Researchers measured ThO2 (298.15 K) and found that its formation enthalpy is -1226 kJ/mol.
When Al2O3 (Fd-3m, γ, 298 K) is measured, the formation enthalpy is -1656.9 kJ/mol.
Researchers measured Tl2O (hexagonal, 298 K) and found that its formation enthalpy is -167.4 kJ/mol.
Researchers measured K3PO4 (298 K) and found that its formation enthalpy is -2024 kJ/mol.
When CrK(SO4)2 (298 K) is measured, the formation enthalpy is -2351 kJ/mol.
When RbI (298 K) is measured, the formation enthalpy is -328.4 kJ/mol.
When Mn(NO3)2 (orthorhombic) is measured, the formation enthalpy is -576.3 kJ/mol.
Researchers measured AuBr (298 K) and found that its formation enthalpy is -14.2 kJ/mol.
When AmOCl (298 K) is measured, the formation enthalpy is -949.8 kJ/mol.
Researchers measured ICN (298 K) and found that its formation enthalpy is 166.2 kJ/mol.
When MoO2Cl2(H2O) is measured, the formation enthalpy is -1028.8 kJ/mol.
Researchers measured KBr (298 K) and found that its formation enthalpy is -392 kJ/mol.
When CeTe is measured, the formation enthalpy is -336 kJ/mol.
Researchers measured SiO2 and found that its formation enthalpy is -903 kJ/mol.
When UO3 (β, 298 K) is measured, the formation enthalpy is -1225 kJ/mol.
When HgI2 (β (yellow, monoclinic), 298.15 K) is measured, the formation enthalpy is -102.9 kJ/mol.
When MoO3 is measured, the formation enthalpy is -737 kJ/mol.
Researchers measured NH4H2PO4 (I-42d, H2_2 tetragonal, 298 K) and found that its formation enthalpy is -1451 kJ/mol.
Researchers measured NbOCl2 (298 K) and found that its formation enthalpy is -774 kJ/mol.
When Ba3N2 is measured, the formation enthalpy is -335 kJ/mol.
Researchers measured Al2O3 and found that its formation enthalpy is -1652 kJ/mol.
When TiC (Fm-3m, B1 (rock salt), 298 K) is measured, the formation enthalpy is -183.4 kJ/mol.
When Sb2Se3 (298.15 K) is measured, the formation enthalpy is -128.7 kJ/mol.
Researchers measured CrBr2 (monoclinic) and found that its formation enthalpy is -298 kJ/mol.
Researchers measured BeH2 (298 K) and found that its formation enthalpy is -19.05 kJ/mol.
When Pb3O4 (298 K) is measured, the formation enthalpy is -723 kJ/mol.
Researchers measured CaSO4(H2O)2 (gypsum, 298 K) and found that its formation enthalpy is -2020 kJ/mol.
When Al2La is measured, the formation enthalpy is -150.7 kJ/mol.
When NaH (Fm-3m, rock-salt) is measured, the formation enthalpy is -59.6 kJ/mol.
Researchers measured PbSe (clausthalite, 298 K) and found that its formation enthalpy is -103.2 kJ/mol.
Researchers measured KCr(SO4)2(H2O)12 (298 K) and found that its formation enthalpy is -5777.3 kJ/mol.
When Ag2SeO3 (298.15 K) is measured, the formation enthalpy is -363.44 kJ/mol.